Y0.5Sm0.5SrBaCu3O6.94 (polycrystal, orthorhombic perovskite, argon-heated then oxygen-annealed) | experimental | unit cell a = 3.82 Å, b = 3.87 Å, c = 11.58 Å
SiC (α, 267-layer) | experimental | unit cell a = 3.07 Å
La0.6Sr0.4Fe0.1Mn0.9O3 (R-3c, powder, rhombohedral perovskite) | experimental | unit cell a = 5.492 Å, c = 13.362 Å
Mo50Co30Ge20 | experimental | unit cell a = 11.14 Å, c = 19.99 Å
Sr2LaSbO6 (cubic) | experimental | unit cell a = 8.325 Å
CdP2 (β, tetragonal) | experimental | unit cell a = 5.283 Å
BeF2 (cubic high-temperature form) | experimental | unit cell a = 6.789 Å
Mg2TiO4 (Fd-3m, spinel, 298 K) | experimental | unit cell a = 8.44 Å
Rb2MoBr6 (cubic) | experimental | unit cell a = 10.5 Å
LuFeO3 (powder, orthorhombic perovskite, Pbnm setting) | experimental | unit cell a = 5.218 Å, b = 5.556 Å, c = 7.575 Å
Al4Si4O10(OH)8 (kaolinite) | experimental | unit cell a = 5.15 Å, b = 8.95 Å, c = 7.39 Å
NH4SO3F | experimental | unit cell a = 8.972 Å, b = 5.996 Å, c = 7.542 Å
Na0.33Fe2Al0.33Si3.67O10(OH)2(H2O)4 (nontronite, approximate value) | experimental | unit cell a = 5.24 Å, b = 9.08 Å
LiZnNbO4 (tetragonally distorted spinel) | experimental | unit cell a = 8.6 Å, c = 8.4 Å
Zn3Ti (Pm-3m, L1_2 (AuCu3 type)) | experimental | unit cell a = 3.958 Å
KHF2 (high-temperature cubic, 473 K) | experimental | unit cell a = 6.36 Å
PbThF6 (LaF3 type) | experimental | unit cell a = 7.28 Å, c = 7.404 Å
Cu2ZnGeS4 (tetragonal) | experimental | unit cell c = 10.509 Å
ThGeO4 (I41/amd, zircon (β), thermally prepared) | experimental | unit cell c = 6.526 Å
K2MoO(O2)F4(H2O) | experimental | unit cell a = 6.308 Å, b = 6.274 Å, c = 18.166 Å
LuMn2 (P63/mmc, MgZn2 type (C14)) | experimental | unit cell a = 5.203 Å, c = 8.517 Å
Ca2Si5N8 | experimental | unit cell b = 5.606 Å, c = 9.686 Å
Dy5S7 (monoclinic) | experimental | unit cell a = 12.785 Å, b = 3.813 Å, c = 11.565 Å
Ho (P63/mmc, hcp, 299 K) | experimental | unit cell c = 5.628 Å